Experimental results

## Sr3TaGa3Si2O14 (Ca3Ga2Ge4O14 type, in the basal plane)
Experimental results
static permittivity: 13.1

## Ba3MnTa2O9 (ceramic, microwave frequency, sintered in N2)
Experimental results
static permittivity: 27